Reported measurements

Measurements on Y3Al5O12 (298 K) yield an elastic constant C12 of 112 GPa.
Measurements on InP (zincblende, 300 K) yield an elastic constant C12 of 56 GPa.
By experiment, one obtains for La3Ga5SiO14 (langasite, 298 K) an elastic constant C12 of 104 GPa.
By experiment, one obtains for Fe (cubic, 298 K) an elastic constant C12 of 134 GPa.
By experiment, one obtains for Sn (white tin, 288 K) an elastic constant C12 of 62 GPa.
Measurements on BaTiO3 (ceramic, poled ceramic, 3 along poling axis) yield an elastic constant C12 of 66 GPa.
By experiment, one obtains for CaMoO4 (tetragonal, 293 K) an elastic constant C12 of 65 GPa.
Measurements on HgTe (cubic, 290 K) yield an elastic constant C12 of 38 GPa.